Laboratory data

- GaSb (F-43m, zincblende): density (measured) 5.6 g/cm³
- MgGeO3 (ilmenite): density (measured) 5 g/cm³
- Fe2TiO5 (pseudobrookite): density (measured) 4.3 g/cm³
- BN (P63mc, wurtzite, calculated from X-ray data): density (measured) 3.5 g/cm³